Measured properties

formula	superconducting temperature (measured) [K]
N0.91Nb0.99Ta0.01 (Fm-3m, B1)	15.62
Ga (film, β, metastable, annealed from amorphous film)	6.3
C (Fd-3m, diamond, heavily boron-doped, several % B, approximate)	4
Mo2GaC (MAX phase, approximate value)	4
Rb2CsC60 (fcc fulleride)	31
BaPb0.75Sb0.25O3	3.5
Cr3Rh (Pm-3n, A15)	0.072
LaMo6S8 (R-3, Mo6PbS8 type)	7.1